Measured properties

- Zn (690 K): linear thermal expansion coefficient (measured) 34 10⁻⁶/K
- I (average over axes, 200 K): linear thermal expansion coefficient (measured) 71 10⁻⁶/K
- MgO (ceramic, mean up to the upper temperature): linear thermal expansion coefficient (measured) 14 10⁻⁶/K
- SiC (α, 298 to 2773 K): linear thermal expansion coefficient (measured) 5.9 10⁻⁶/K
- Cu (typical value, moderate temperatures): linear thermal expansion coefficient (measured) 17 10⁻⁶/K
- SiC (particulate reinforcement): linear thermal expansion coefficient (measured) 3.4 10⁻⁶/K
- Al2O3 (filament): linear thermal expansion coefficient (measured) 8 10⁻⁶/K
- ZrB2 (P6/mmm, ceramic, AlB2 type (C32)): linear thermal expansion coefficient (measured) 5.9 10⁻⁶/K
- Yb (298 K): linear thermal expansion coefficient (measured) 26 10⁻⁶/K
- K (250 K): linear thermal expansion coefficient (measured) 77 10⁻⁶/K
- Cd (film, electrodeposited, 293 to 373 K): linear thermal expansion coefficient (measured) 17 10⁻⁶/K
- Nb (polycrystal, 273 to 573 K): linear thermal expansion coefficient (measured) 7.5 10⁻⁶/K
- Mg2SiO4 (olivine, mean over high-temperature range, along c): linear thermal expansion coefficient (measured) 13 10⁻⁶/K
- NaClO3 (powder, 430 K): linear thermal expansion coefficient (measured) 52 10⁻⁶/K
- BaWO4 (along c): linear thermal expansion coefficient (measured) 31 10⁻⁶/K
- InN (P63mc, wurtzite, along c, 560 K): linear thermal expansion coefficient (measured) 3.7 10⁻⁶/K
- SiO2 (quartz, along c): linear thermal expansion coefficient (measured) 7.3 10⁻⁶/K
- Al2O3 (sapphire, along c): linear thermal expansion coefficient (measured) 6.7 10⁻⁶/K
- U (β, 1000 K): linear thermal expansion coefficient (measured) 17 10⁻⁶/K
- Bi (polycrystal, cast, 223 K): linear thermal expansion coefficient (measured) 13 10⁻⁶/K
- As2S3 (amorphous): linear thermal expansion coefficient (measured) 30 10⁻⁶/K
- Fe (800 K): linear thermal expansion coefficient (measured) 16 10⁻⁶/K
- CeO2: linear thermal expansion coefficient (measured) 12 10⁻⁶/K
- TiO2 (along a, 299 to 943 K): linear thermal expansion coefficient (measured) 8.1 10⁻⁶/K